Values from experiment

composition	formation enthalpy (measured) [kJ/mol]
PdO	-120
B2O3 (amorphous, 298 K)	-1259
CaHPO4 (298 K)	-1818.8
FeO (Fm-3m, wüstite, actual composition about Fe0.95O, 298.15 K)	-272
NaClO3 (298 K)	-365
Li2Se (298.15 K)	-434.1
In2S3 (298 K)	-355.6
MnO (298 K)	-389.1
PbO2 (P42/mnm, plattnerite, 298.15 K)	-274.4
Co3O4 (cubic, 298 K)	-910
NaFeO2 (trigonal, 298 K)	-698
BaTiO3 (α, 298 K)	-1651.8
Zn(NO3)2	-495
ZrBr3	-632
AlI3	-309.62
Cd3Mg (298 K)	-20.8
LiOH	-484
La3Ni	-52.1
CrCl2 (298 K)	-406.12
S4N4 (monoclinic, 298 K)	460
V2O3 (298 K)	-1238
NiSi	-81.2
UO3(H2O)0.648 (298.15 K)	-1424.6
WC (simple hexagonal metal sublattice, 298 K)	-41